Task: give the experimental result for KBr (approximate, 100 K).
Answer: electron mobility 100 cm²/(V s)

Q: What electron mobility has been measured for Si (4.6e+18 carriers per cm³, n-type, As-doped, Hall, 298 K)?
A: 147 cm²/(V s).

Task: give the experimental result for CdS (3.5e+15 carriers per cm³, n-type, compensated, Hall, 300 K).
Answer: electron mobility 310 cm²/(V s)

Q: What electron mobility has been measured for Bi2Te3 (1e+18 carriers per cm³, n-type, doped by off-stoichiometry, in the basal plane, Hall, 77 K)?
A: 18000 cm²/(V s).

Q: What electron mobility has been measured for Ga2O3 (9e+17 carriers per cm³, β, along [001])?
A: 93 cm²/(V s).

Q: What electron mobility has been measured for Cd2SnO4 (film, RF reactive sputtered transparent conducting film)?
A: 80 cm²/(V s).

Q: What electron mobility has been measured for ZnO (P63mc, film, 4.6e+20 carriers per cm³, wurtzite, Al-doped, polycrystalline, sputtered on polymer substrate, Hall)?
A: 7.34 cm²/(V s).

Q: What electron mobility has been measured for GaAs (F-43m, zincblende, 300 K)?
A: 9200 cm²/(V s).

Task: give the experimental result for AgCl (drift, 86 K).
Answer: electron mobility 274 cm²/(V s)

Task: give the experimental result for In0.486Ga0.514P (film, epitaxial on GaAs, slightly anisotropic transport, Hall, 80 K).
Answer: electron mobility 15770 cm²/(V s)

Task: give the experimental result for ZnO (film, 7.6e+15 carriers per cm³, nominally intrinsic, vapor cooling condensation film, Hall, 298 K).
Answer: electron mobility 2.1 cm²/(V s)

Task: give the experimental result for InN (film, 2e+18 carriers per cm³, undoped, n-type, includes surface and interface electrons, Hall, 298 K).
Answer: electron mobility 1100 cm²/(V s)

Q: What electron mobility has been measured for Si (1e+17 carriers per cm³, doping level 1e17 cm-3)?
A: 700 cm²/(V s).

Q: What electron mobility has been measured for C (monolayer, graphene, high-quality graphene sample, 298 K)?
A: 250000 cm²/(V s).

Task: give the experimental result for ZnSe (film, 1e+17 carriers per cm³, n-type, grown by LPE, 298 K).
Answer: electron mobility 100 cm²/(V s)

Task: give the experimental result for ZnIn2Se4 (I-4, thiogallate, rough value, 298 K).
Answer: electron mobility 35 cm²/(V s)

Q: What electron mobility has been measured for SrTi0.8Nb0.2O3 (film, epitaxial film, approximate value, Hall, 300 K)?
A: 3 cm²/(V s).

Q: What electron mobility has been measured for Ge (largest measured, nearly pure, 300 K)?
A: 3800 cm²/(V s).

Q: What electron mobility has been measured for GaN (1.1e+18 carriers per cm³, hexagonal, n-type, Hall)?
A: 290 cm²/(V s).

Q: What electron mobility has been measured for CdTe (intrinsic, low impurity concentration, 500 K)?
A: 650 cm²/(V s).

Q: What electron mobility has been measured for CoSb3 (1.2e+20 carriers per cm³, skutterudite, Ni-doped, n-type, Hall, 298 K)?
A: 22 cm²/(V s).

Task: give the experimental result for Pb0.927Eu0.073Te (film).
Answer: electron mobility 45 cm²/(V s)

Task: give the experimental result for InSb (relatively pure samples, Hall, 300 K).
Answer: electron mobility 77000 cm²/(V s)

Task: give the experimental result for InSb (Hall, 300 K).
Answer: electron mobility 67000 cm²/(V s)